formula, source, Young's modulus [GPa]
"ZrC (carbon-deficient, C/Zr 0.89-0.94, 298 K)", experimental, 407